Laboratory data

Experiments find that PuH3 (hexagonal) has a density of 9.61 g/cm³.
Experiments find that Gd4GaSbS9 (orthorhombic, calculated from X-ray cell) has a density of 5.54 g/cm³.
Experiment gives C (P63/mmc, graphite, theoretical density of perfect crystal, 300 K) a density of 2.26 g/cm³.
Experiment gives Na4Mn5Si10O24(OH)6(H2O)6 (P31m, zakharovite, calculated from unit cell) a density of 2.67 g/cm³.